Experimental results

As measured, DyNiO3 (perovskite) is found to have a Néel temperature of 154 K.
As measured, CeOs4Sb12 (spin-density-wave transition) is found to have a Néel temperature of 0.9 K.
As measured, Gd2PdSi3 is found to have a Néel temperature of 21 K.
As measured, NiO (film, 5 monolayer (100) film on MgO(100), far below bulk) is found to have a Néel temperature of 295 K.
Pr2CuO4 was studied experimentally, and its Néel temperature equals 255 K.
As measured, DyMnSi (P4/nmm, PbFCl type, approximate value) is found to have a Néel temperature of 30 K.
EuMg5 was studied experimentally, and its Néel temperature equals 7.8 K.
As measured, DyCo4B4 is found to have a Néel temperature of 2.92 K.
GdAg3 was studied experimentally, and its Néel temperature equals 33 K.
Ni3B7O13Br (boracite) was studied experimentally, and its Néel temperature equals 40 K.
As measured, NiO (Fm-3m, first-order transition) is found to have a Néel temperature of 523 K.
LaFeAsO0.49H0.51 was studied experimentally, and its Néel temperature equals 89 K.